Q: What Knoop hardness has been measured for MoC (ceramic, 100 g load, hot pressed, 90.7% dense, 298 K)?
A: 1040 kgf/mm².